Experimental results

[experimental] FePSe3: Curie-Weiss temperature = -4 K
[experimental] CuMn2O4: Curie-Weiss temperature = -284 K
[experimental] GdBa2Cu3O7 (oxygen deficiency delta unspecified; Curie-Weiss fit): Curie-Weiss temperature = 0 K
[experimental] Mn3Ge2 (paramagnetic Curie point): Curie-Weiss temperature = 300 K
[experimental] Ni2MnGa: Curie-Weiss temperature = 378 K
[experimental] ZnCu3(OH)6Cl2 (R-3m, herbertsmithite, from high-temperature susceptibility): Curie-Weiss temperature = -314 K
[experimental] UCu5 (high-temperature Curie-Weiss fit): Curie-Weiss temperature = -284 K
[experimental] Cs3CoCl5 (after diamagnetic and TIP correction): Curie-Weiss temperature = -4 K
[experimental] CoBr2 (powder): Curie-Weiss temperature = -20 K
[experimental] Mn0.059(Cu0.57Zr0.43)0.941 (amorphous, fit above 20 K with temperature-independent term): Curie-Weiss temperature = -8.7 K
[experimental] Fe3Mo3N (η-carbide type): Curie-Weiss temperature = 2 K
[experimental] Eu2SiO4: Curie-Weiss temperature = 10 K
[experimental] MnS (γ, approximate, short fit range above Néel temperature): Curie-Weiss temperature = -932 K
[experimental] RbO3 (RbO3 type, Curie-Weiss above 50 K): Curie-Weiss temperature = -23 K
[experimental] NdAlO3 (powder, Curie-Weiss fit, 325 to 550 K): Curie-Weiss temperature = -132 K
[experimental] NpPt3 (P63/mmc, TiNi3 type): Curie-Weiss temperature = -47 K
[experimental] FeS: Curie-Weiss temperature = -1140 K
[experimental] Nd2(SO4)3 (83 to 373 K): Curie-Weiss temperature = -42 K
[experimental] Ag2NiAlF7: Curie-Weiss temperature = -29 K
[experimental] EuO (Fm-3m, NaCl type): Curie-Weiss temperature = 77 K
[experimental] Gd (polycrystalline average): Curie-Weiss temperature = 310 K
[experimental] Fe2O3 (R-3c, α (haematite), very approximate, Curie-Weiss law poorly obeyed): Curie-Weiss temperature = -3000 K
[experimental] MnBr2 (P-3m1, trigonal): Curie-Weiss temperature = -4.7 K
[experimental] Tm2PdSi3: Curie-Weiss temperature = -4 K